composition	refractive index (experimental)
Mn3(AsO4)(OH)4 (at 589 nm, flinkite, greatest principal value)	1.834
Ba(PO3)2 (amorphous, at 546.06 nm, melt-quenched glass)	1.5899
CaF2 (polycrystal, at 546 nm, hot-pressed, 99.998% dense, 297 K)	1.4349
SiO (film, typical value across the near-infrared)	1.85
SiO2 (at 589 nm, quartz, before irradiation, greatest principal value)	1.555
Li2Si2O5 (amorphous, at 589 nm)	1.538
Pr(NO3)3(H2O)4 (at 589 nm, middle principal value)	1.574
Y3Ga5O12 (Ia-3d)	1.93
PuCl3(H2O)6 (at 589 nm, middle principal value)	1.596
CaCuSi4O10 (P4/ncc, at 589 nm, cuprorivaite, synthetic Vestorian Blue pigment, in the basal plane)	1.6354
Y2O3 (film)	1.79
TiO2 (P42/mnm, at 550 nm, rutile, mean over crystal directions)	2.75